Values from experiment

Task: give the experimental result for EuTiO2.85H0.15 (cubic perovskite).
Answer: magnetic order ferromagnetic

Q: What magnetic order has been measured for NiS2 (Pa-3, pyrite, complicated antiferromagnet)?
A: antiferromagnetic.

Task: give the experimental result for Rb4O6.
Answer: magnetic order antiferromagnetic

Task: give the experimental result for CeRhIn5 (P4/mmm, spiral along c-axis).
Answer: magnetic order antiferromagnetic